Reported measurements

composition	thermal conductivity (measured) [W/(m K)]
GaN	220
Ni (99.2% pure, 473.15 K)	58
FeCr2S4 (Fd-3m, polycrystal, spinel, hot-pressed, >90% dense, 298 K)	2.8
Ti (473 K)	20
SrTiO3 (200 K)	14
CaMgSi2O6 (diopside, 298 K)	5
AlN (ceramic, 99.7% dense, no additives, sintered 5 GPa 1700 C 50 min)	88
CdGeAs2	4
Ni (99.94% purity, 373 K)	83
Cu (76 K)	660
TiO2 (P42/mnm, rutile, bulk, 473 K)	5
Ti4AlN2.9 (lattice part, Wiedemann-Franz electronic part subtracted, 298 K)	9.2
Tm (100 K)	14
ZrO2 (ceramic, monoclinic, undoped, 773 K)	3.8
Bi2Te2Se (total, zero Seebeck coefficient)	1.6
TiN0.79 (ceramic, 88-90% dense, 1200 K)	26
Cu (pure, 291 K)	383
Zn (298 K)	122
Rh (solid at the melting point, 2237 K)	110
Ag (373 K)	420
CaAl2Si2O8 (anorthite, bulk average, natural An96, from water-saturated powder)	1.7
HfH1.62 (delta, bulk, from measured thermal diffusivity and heat capacity; same value stated for H/Hf 1.62 to 1.72, 298 K)	23
ZrN (zero porosity, 293 K)	20
KGd(WO4)2 (Yb-doped, along b, 373 K)	3.8
Al23O27N5 (ceramic, AlON, 300 K)	9.3
B4C (ceramic, 1773 K)	13
Y1.94Yb0.06O3 (3 mol% Yb-doped)	7.4
SiC (ceramic, BeO added)	270
C (diamond, natural, high purity, 300 K)	2500
Y3Al5O12	13
Bi (333 K)	7.6
Yb0.2Lu1.8O3 (ceramic, 298 K)	11